Laboratory data

In the laboratory, Dy (atomisation enthalpy at 298 K from standard-state element, 298 K) shows a cohesive energy of 290.4 kJ/mol. In the laboratory, Mo (enthalpy of atomization at 25 C, 298 K) shows a cohesive energy of 653 kJ/mol. In the laboratory, Cu (atomization energy) shows a cohesive energy of 337.5 kJ/mol. According to lab measurements, SnO2 (enthalpy at 298 K, per formula unit, 298.15 K) has a cohesive energy of 1381.1 kJ/mol. In the laboratory, NaF (atomization energy of the solid, per formula unit) shows a cohesive energy of 760 kJ/mol. In the laboratory, Ag (enthalpy of formation of monatomic gas at 298 K, 298 K) shows a cohesive energy of 284.9 kJ/mol. In the laboratory, Li (sublimation enthalpy at 298 K, 298 K) shows a cohesive energy of 159 kJ/mol. According to lab measurements, Cu (enthalpy of atomisation, 298 K) has a cohesive energy of 339 kJ/mol. According to lab measurements, Be (sublimation energy at 25 C, 298 K) has a cohesive energy of 319.2 kJ/mol. In the laboratory, Cs2O (atomization energy of the solid, per formula unit) shows a cohesive energy of 723 kJ/mol. According to lab measurements, La (atomisation enthalpy at 298 K, 298 K) has a cohesive energy of 431 kJ/mol. According to lab measurements, Be (sublimation enthalpy to monatomic gas at 298 K, 298 K) has a cohesive energy of 326.4 kJ/mol. In the laboratory, Ce (enthalpy of atomisation at 298 K, 298 K) shows a cohesive energy of 405 kJ/mol. According to lab measurements, Si (standard enthalpy of atomisation from standard state, not 0 K) has a cohesive energy of 450 kJ/mol. In the laboratory, Na (enthalpy of sublimation) shows a cohesive energy of 109 kJ/mol. According to lab measurements, La (sublimation enthalpy to monatomic gas at 298 K, 298 K) has a cohesive energy of 429.7 kJ/mol. According to lab measurements, Ir (Fm-3m, fcc, enthalpy of formation of gas at 298.15 K, 298.15 K) has a cohesive energy of 665.3 kJ/mol. In the laboratory, Os (enthalpy of formation of gas at 298 K, 298.15 K) shows a cohesive energy of 791 kJ/mol. According to lab measurements, Dy (0 K) has a cohesive energy of 293.1 kJ/mol. According to lab measurements, Au (standard enthalpy of atomization, 298 K) has a cohesive energy of 366 kJ/mol. According to lab measurements, ZnCl2 (enthalpy at 298 K, per formula unit, 298.15 K) has a cohesive energy of 789.14 kJ/mol. In the laboratory, Pd (standard enthalpy of atomisation) shows a cohesive energy of 390 kJ/mol. According to lab measurements, Bi2O3 (standard enthalpy of atomisation, 298 K) has a cohesive energy of 1735.6 kJ/mol. According to lab measurements, Ni (atomisation enthalpy at 298 K, 298 K) has a cohesive energy of 429.7 kJ/mol.